Values from experiment

When KCl (298.15 K) is measured, the formation enthalpy is -437 kJ/mol.

When PdS2 (orthorhombic, 298 K) is measured, the formation enthalpy is -78 kJ/mol.

Researchers measured Pb3O4 (minium, 298 K) and found that its formation enthalpy is -718 kJ/mol.

Researchers measured PI3 (298 K) and found that its formation enthalpy is -46 kJ/mol.

When Mg3Al2Si3O12 (pyrope, 298 K) is measured, the formation enthalpy is -6290 kJ/mol.

Researchers measured Ba2CaUO6 (298.15 K) and found that its formation enthalpy is -3300 kJ/mol.

When Ni3Sn2 (HT, nominal composition Ni0.577Sn0.423, 298 K) is measured, the formation enthalpy is -173 kJ/mol.

When SiC (β, 298 K) is measured, the formation enthalpy is -65 kJ/mol.